Bi₂Ir has no band gap: it is a metal.

Another example is IrAs₂, with a band gap of around 1.0 eV.